Measured properties

BaNi2(VO4)2 (R-3) | experimental | unit cell a = 5.03 Å, c = 22.34 Å
FeAl2O4 (Fd-3m, H1_1 (spinel type)) | experimental | unit cell a = 8.12 Å
TiSTe (P-3m1, CdI2 type) | experimental | unit cell a = 3.59 Å, c = 6.19 Å
Fe4Gd1.14B4 | experimental | unit cell a = 7.05 Å, b = 7.05 Å, c = 27.33 Å
DyBa2Cu3O6.65 (film, 123 structure, c-oriented MBE film on MgO, annealed in oxygen at 500 C, oxygen content inferred from c, films typically contain Mo and As impurities) | experimental | unit cell c = 11.76 Å
CoSbS (P213, ullmannite type, high-pressure modification, 298 K) | experimental | unit cell a = 5.84 Å
PrTbPbSi2S8 (trigonal) | experimental | unit cell a = 8.91 Å, c = 26.38 Å
Ba2Co9O14 (R-3m) | experimental | unit cell a = 5.7 Å, c = 28.92 Å
FeNiU (Fd-3m, C15 Cu2Mg type) | experimental | unit cell a = 7.05 Å
Co2MnGe | experimental | unit cell a = 5.74 Å
AgGaGe2Se6 (orthorhombic γ-phase) | experimental | unit cell a = 12.5 Å
Ge9Sn3Sb2Te15 (cubic, quenched metastable high-temperature phase) | experimental | unit cell a = 6.05 Å
(Ni0.75Zn0.25)3(PO4)2 (sarcopside) | experimental | unit cell a = 10.15 Å, b = 4.71 Å, c = 5.87 Å
Eu2SiO4 (orthorhombic) | experimental | unit cell a = 9.71 Å
Ca(OH)2 (P-3m1, CdI2 type) | experimental | unit cell a = 3.59 Å, c = 4.92 Å
CsSCN (orthorhombic) | experimental | unit cell a = 7.99 Å, b = 6.32 Å, c = 8.38 Å